Experimental results

When Ag (dilute 119Sn impurity in host metal, relative to alpha-Sn, for Sn, 298 K) is measured, the isomer shift is 0.2 mm/s.
Researchers measured SbSBr (relative to SnO2, for Sb, 77 K) and found that its isomer shift is -15.5 mm/s.
Researchers measured Fe9S11 (smythite, relative to metallic Fe, 30.3 T sextet, for Fe, 298 K) and found that its isomer shift is 0.47 mm/s.
When Mg0.44Fe0.20Ca0.36SiO3 (augite, against metallic iron, Fe2+ at M1 site, heated at 675 C, for Fe, 77 K) is measured, the isomer shift is 1.28 mm/s.
When EuPb3 (relative to Eu2O3, for Eu, 77 K) is measured, the isomer shift is -11.9 mm/s.
Researchers measured SnTe (119Sn, relative to SnO2, for Sn) and found that its isomer shift is 3.46 mm/s.
When Ta (Ta metal absorber against 181W in W metal source, 6.2 keV line, for Ta) is measured, the isomer shift is 0.857 mm/s.
When Cu3SnS4 (relative to BaSnO3 source, for Sn) is measured, the isomer shift is 1.56 mm/s.
Researchers measured Au (dilute 119Sn impurity in host metal, relative to alpha-Sn, for Sn, 298 K) and found that its isomer shift is 0.15 mm/s.
Researchers measured K2OsF6 (36.2 keV line of 189Os, relative to 189Ir metal source, for Os) and found that its isomer shift is 1.64 mm/s.
When EuZn2 (relative to EuF3/SmF3, 151Eu 21.6 keV, for Eu) is measured, the isomer shift is -9.1 mm/s.
Researchers measured Fe2.83O4 (against metallic Fe; Fe2+,3+ B site, for Fe, 298 K) and found that its isomer shift is 0.62 mm/s.
When YCo2Fe2B (6i site, relative to alpha-Fe, for Fe, 78 K) is measured, the isomer shift is 0.07 mm/s.
Researchers measured HfTe3O8 (against Cu-matrix source at 80 K, for Te, 80 K) and found that its isomer shift is 0.89 mm/s.
When NiMnSb (relative to SnO2 source, for Sb) is measured, the isomer shift is -7.6 mm/s.
Researchers measured FeS2 (Pa-3, pyrite, against metallic iron, for Fe, 300 K) and found that its isomer shift is 0.314 mm/s.